Measured properties

Fe (Fm-3m, austenite, 0.88 wt% C in austenite, for C, 1273 K) | lab-measured | diffusion coefficient 4.7e-07 cm²/s
Si (for Ga, 1373 K) | lab-measured | diffusion coefficient 5e-13 cm²/s
Cr9.2Ni79Co11.8 (fcc, ternary interdiffusion, main coefficient, Co as solvent, solvent-fixed frame, for Ni, 1573 K) | lab-measured | diffusion coefficient 7.4e-10 cm²/s
CoCrFeMn0.5Ni (fcc, for Ni, 1173 K) | lab-measured | diffusion coefficient 1.43e-13 cm²/s